{"formula": "SiO2 (quartz, pigment, from specific gravity)", "source": "experimental", "density [g/cm³]": 2.7}